What is the band gap of KTiNbO5? It is 3.6 eV.

K0.5Bi0.5TiO3 is a wide-gap material with a band gap of around 3.01 eV.